Experiments find that Mn1.98Fe0.02Sb (same for all x <= 0.02, above spin-flop transition, for Fe, 300 K) has a hyperfine field of 79 kOe. Experiment gives LaFeO3 (perovskite, high-spin Fe3+, for Fe, 300 K) a hyperfine field of 521 kOe. Experiment gives Fe3O4 (magnetite, tetrahedral and octahedral Fe3+, for Fe, 77 K) a hyperfine field of 503 kOe. Experiment gives Fe2C (ε-carbide, hexagonal, first of two components, extracted from tempered Fe-C-Si alloy, for Fe) a hyperfine field of 230 kOe. Experiment gives Ca3Fe3.5V1.5O12 (garnet, tetrahedral site, centre of gravity of line, for V, 4.2 K) a hyperfine field of 14 kOe. Experiment gives Fe2O3 (hematite, for Fe, 300 K) a hyperfine field of 518 kOe.